{"formula": "NiFe2O4 (saturation induction)", "source": "experimental", "saturation magnetisation [T]": 0.27}